Reported measurements

| composition | ferroelectric Curie temperature [°C], measured |
|---|---|
| NaSr5TiNb9O30 (tungsten-bronze type, ferroelectricity marked uncertain) | 157 |